Values from experiment

## Rh2MnTl (B2, B2 disordered, doubled L2_1-type cell)
Experimental results
unit cell: a = 6.32 Å

## LaTe3 (NdTe3 type)
Experimental results
unit cell: b = 26.1 Å

## U0.898Zr0.102Al2 (Fd-3m, MgCu2 type (C15))
Experimental results
unit cell: a = 7.75 Å

## H2 (P63/mmc, hcp, 4 K)
Experimental results
unit cell: a = 3.76 Å, c = 6.13 Å

## Pd9Ag2Bi2S4 (I4/mmm, thalhammerite, synthetic, average tetragonal substructure, 293 K)
Experimental results
unit cell: a = 8.03 Å, c = 9.15 Å

## Ga2PbGeS6 (orthorhombic)
Experimental results
unit cell: a = 45.2 Å

## Be2Zr (hexagonal)
Experimental results
unit cell: a = 3.82 Å, c = 3.24 Å

## U3O8 (β, orthorhombic)
Experimental results
unit cell: a = 7.05 Å, b = 11.42 Å, c = 8.29 Å

## ZrSi (orthorhombic)
Experimental results
unit cell: c = 5.3 Å

## Na4Al3Si9O24Cl (S6_4 type)
Experimental results
unit cell: a = 12.11 Å, c = 7.6 Å

## K0.5La0.5TiO3 (perovskite, pseudocubic cell)
Experimental results
unit cell: a = 3.91 Å

## SiO2 (α quartz)
Experimental results
unit cell: a = 4.91 Å, c = 5.41 Å

## Mg(UO2)3(MoO4)4(H2O)8
Experimental results
unit cell: a = 17.11 Å, b = 13.79 Å, c = 10.91 Å

## PuOs2 (P63/mmc, MgZn2 type)
Experimental results
unit cell: a = 5.33 Å, c = 8.66 Å

## ZnSe (hexagonal)
Experimental results
unit cell: a = 4 Å, c = 6.53 Å

## ThAs2O7 (Pa-3, α, cubic)
Experimental results
unit cell: a = 9.02 Å